Experimental results

As measured, Si (Fd-3m, diamond, intrinsic, 300 K) is found to have a work function of 4.8 eV.

As measured, W (average, hot cathode) is found to have a work function of 4.53 eV.

As measured, Mn is found to have a work function of 3.8 eV.

Pd (298 K) was studied experimentally, and its work function equals 4.96 eV.